As measured, Mn5Ge3 (P63/mcm, D8_8, 0 K) is found to have a saturation moment per atom of 1.56 μB.
Fe0.5Cu0.5Cr2S4 (F-43m, cation-ordered spinel, room temperature, not low-temperature saturation, 298 K) was studied experimentally, and its saturation moment per atom equals 0.247 μB.